According to lab measurements, Mg3Si2O5(OH)4 (clinochrysotile 1Mc1) has a unit cell of a = 5.35 Å, b = 9.25 Å, c = 7.35 Å.
In the laboratory, SmS (film, metallic film) shows a unit cell of a = 5.72 Å.
According to lab measurements, Nd2P6O18(H2O)12 has a unit cell of a = 9.149 Å, b = 11.693 Å, c = 11.959 Å.
According to lab measurements, Mg3Al4N6 (hexagonal) has a unit cell of a = 3.239 Å, c = 15.6 Å.
In the laboratory, Fe(UO2)2(AsO4)2(H2O)8 (meta-kahlerite, synthetic, supercell with Z = 16) shows a unit cell of a = 20.25 Å, c = 17.2 Å.
In the laboratory, (NH4)2.8H0.9Mo9.4V3.6O40Bi2 (Fd-3m, epsilon-Keggin-based cubic framework, approximate value) shows a unit cell of a = 19.66 Å.
In the laboratory, YBa2(Cu0.98Ni0.02)4O8 (powder, 124 phase, nominal composition) shows a unit cell of a = 3.842 Å, b = 3.874 Å, c = 27.229 Å.
In the laboratory, HfS2 (P-3m1, 1T) shows a unit cell of a = 3.63 Å.
According to lab measurements, ErSi1.4 (P6/mmm, AlB2 type, Si-deficient, nominal z about 0.6) has a unit cell of a = 3.768 Å, c = 4.071 Å.
According to lab measurements, Mg9B2O12(H2O)8 (wightmanite) has a unit cell of a = 11.73 Å, b = 11.44 Å, c = 3.089 Å.
In the laboratory, U (orthorhombic, 298 K) shows a unit cell of a = 2.857 Å, b = 5.877 Å, c = 4.955 Å.
According to lab measurements, LaGaO3 (orthorhombic perovskite) has a unit cell of a = 5.482 Å, b = 5.526 Å, c = 7.78 Å.